Reported measurements

Measurements on Mg (enthalpy of atomisation at 298.15 K, 298.15 K) yield a cohesive energy of 35.6 kcal/mol.

By experiment, one obtains for CdTe (ZnS type, atomization enthalpy at 298 K, 298 K) a cohesive energy of 99 kcal/mol.

Measurements on La (heat of atomization at 25 C, 298 K) yield a cohesive energy of 99.6 kcal/mol.

By experiment, one obtains for W (heat of atomization at 25 C, 298 K) a cohesive energy of 200 kcal/mol.

By experiment, one obtains for B (atomization enthalpy at 298.15 K, 298.15 K) a cohesive energy of 135.22 kcal/mol.

Measurements on Lu (enthalpy of atomization at 300 K, 300 K) yield a cohesive energy of 99 kcal/mol.

By experiment, one obtains for CaS a cohesive energy of 222 kcal/mol.

Measurements on B (enthalpy of formation of gaseous atoms, 298 K) yield a cohesive energy of 134.5 kcal/mol.

Measurements on W (enthalpy of atomisation at 298 K, 298 K) yield a cohesive energy of 200 kcal/mol.

Measurements on Cu (heat of sublimation to atoms at 25 C, 298 K) yield a cohesive energy of 80.5 kcal/mol.

By experiment, one obtains for Hg (solid, enthalpy of sublimation) a cohesive energy of 15.4 kcal/mol.

Measurements on Fe (γ, standard sublimation enthalpy) yield a cohesive energy of 95.2 kcal/mol.

Measurements on Ag (heat of sublimation at 0 K, 0 K) yield a cohesive energy of 68 kcal/mol.

By experiment, one obtains for Cs (heat of sublimation at 25 C, 298 K) a cohesive energy of 18.83 kcal/mol.

By experiment, one obtains for CaF2 (Fm-3m, fluorite) a cohesive energy of 370.6 kcal/mol.

Measurements on Zn (enthalpy of sublimation) yield a cohesive energy of 31.2 kcal/mol.

Measurements on Pd (standard enthalpy of formation of gaseous atoms) yield a cohesive energy of 91 kcal/mol.

By experiment, one obtains for Mo a cohesive energy of 155.5 kcal/mol.

By experiment, one obtains for Fe (enthalpy of formation of gaseous atoms) a cohesive energy of 99 kcal/mol.

By experiment, one obtains for Cs (sublimation enthalpy at 298 K, 298 K) a cohesive energy of 18.3 kcal/mol.

By experiment, one obtains for Th (heat of sublimation) a cohesive energy of 137 kcal/mol.

Measurements on In (sublimation enthalpy at 25 C, 298 K) yield a cohesive energy of 58.1 kcal/mol.

Measurements on W (enthalpy of sublimation) yield a cohesive energy of 210 kcal/mol.

By experiment, one obtains for Cs (enthalpy of atomisation at 298 K, 298 K) a cohesive energy of 18.7 kcal/mol.

By experiment, one obtains for Fe (enthalpy of sublimation) a cohesive energy of 95 kcal/mol.

By experiment, one obtains for Cs (sublimation enthalpy to monatomic gas at 298 K, 298 K) a cohesive energy of 18.67 kcal/mol.

By experiment, one obtains for CuBr (298 K) a cohesive energy of 134.8 kcal/mol.

Measurements on C (graphite, 298 K) yield a cohesive energy of 171.3 kcal/mol.

Measurements on Po (at 298.15 K or melting point, whichever is lower) yield a cohesive energy of 34.5 kcal/mol.

By experiment, one obtains for S (enthalpy of formation of gaseous atoms at 298 K, 298 K) a cohesive energy of 66.6 kcal/mol.

Measurements on Pb (298 K) yield a cohesive energy of 46 kcal/mol.

By experiment, one obtains for La (enthalpy of atomization at 300 K, 300 K) a cohesive energy of 102 kcal/mol.